{"formula": "FeBr2(H2O)2 (relative to Fe metal, for Fe, 298 K)", "source": "experimental", "isomer shift [mm/s]": 1.14}
{"formula": "AuBr (relative to 197Au in Pt, for Au)", "source": "experimental", "isomer shift [mm/s]": -1.07}
{"formula": "Fe9O3(Si6O17)(OH)5 (P21/c, deerite, vs alpha-Fe; Fe2+-Fe3+ electron exchange doublet with splitting 0.98; natural sample, minor Mg, Al, for Fe, 295 K)", "source": "experimental", "isomer shift [mm/s]": 0.97}
{"formula": "Sn3(PO4)2 (relative to grey Sn, for Sn)", "source": "experimental", "isomer shift [mm/s]": 1.12}